Reported measurements

| composition | unit cell, experimental |
|---|---|
| K2ZrSi2O7 (monoclinic, c axis unique setting) | a = 9.54 Å, b = 14.26 Å, c = 5.6 Å |
| Mn2O3 (cubic) | a = 9.42 Å |
| Na3AgSnS4 (monoclinic) | a = 8.109 Å, b = 6.483 Å, c = 15.941 Å |
| Al2O3 (γ) | a = 7.8 Å |